Values from experiment

composition & method & saturation magnetisation [T] \\
\hline
Fe (0 K) & experiment & 2.202 \\